Values from experiment

| compound | Young's modulus [GPa], experimental |
|---|---|
| Pt (Fm-3m, fcc, 293 K) | 169 |
| VC (293 K) | 414 |
| Si (film, LPCVD polysilicon, undoped, deposited at 630 °C) | 160 |
| ZnSe (polycrystal, Irtran 4, hot-pressed, 298 K) | 71 |
| TiN | 350 |
| SiC (ceramic, densified with 1.65 wt% Al at 2200 C, mixed 4H/6H/15R polytypes, 298 K) | 428 |
| Al2O3 | 450 |
| CaNa(PO3)3 (tensile modulus of crystalline fiber, along fiber axis) | 124 |
| Al (in tension) | 71 |
| Ho | 68 |
| SiO2 (amorphous, fused silica, approximate) | 70 |
| Au (approximate average for bulk gold) | 80 |
| WSe2 (suspended flake, 12 layers, in the basal plane) | 168 |
| ZrO2 (298 K) | 205 |
| Al2O3 (5% porosity) | 380 |
| Co0.95Pd0.05Te0.05Sb3 (polycrystal, skutterudite, doped with 0.1 at% Ce) | 141 |
| Cu (whisker, along whisker axis) | 120 |
| Ag (fcc, 298 K) | 82 |
| Al2O3 (whisker) | 496 |
| SiC (CVD, 297 K) | 420 |
| Pd (polycrystal, coarse-grained) | 133 |
| SiO2 (amorphous, fused silica, 99.99% pure, 296 K) | 73 |
| Pd77.5Cu6Si16.5 (amorphous) | 83 |
| Fe (fibre or wire, along its axis) | 220 |